Measured properties

- Ta (for H): diffusion prefactor D0 (measured) 0.000339 cm²/s
- SiO2 (amorphous, for D): diffusion prefactor D0 (measured) 2.61e-05 cm²/s
- Fe (Im-3m, α, solid solution, for Si, 1473 to 1623 K): diffusion prefactor D0 (measured) 0.44 cm²/s
- Ni0.729Sb0.271 (polycrystal, β, for Ni, 873 to 1272 K): diffusion prefactor D0 (measured) 0.00049 cm²/s